Experimental results

composition	bond length (experimental) [Å]
Ag3CuS2 (jalpaite, shorter of two Ag-S bonds, for Ag-S)	2.5
SrTiO3 (for Sr-O)	2.8
BeO (mean metal-oxygen distance in coordination shell, for Be-O)	1.6
NbSe3 (longest of three chain types, for Se-Se)	2.9
Ba2Al2(OH)10 (P-1, shortest of six Al-O distances, for Al-O)	1.8
Eu3SiO5 (Sr3SiO5 type, mean over SiO4 tetrahedron, for Si-O)	1.6
HfS3 (P21/m, ZrSe3 type, monoclinic, shortest anion-anion pair, for S-S)	2.1
CsHgBr3 (perovskite, for Cs-Br)	4.1
K3Na(CrO4)2 (P-3m1, shortest Cr-O, uncorrected for thermal motion, for Cr-O)	1.6
W2C (for W-C)	2.1
FeS (P-62c, troilite, shortest of six Fe-S distances, for Fe-S)	2.4
InLiTe2 (I-42d, chalcopyrite, for In-Te)	2.8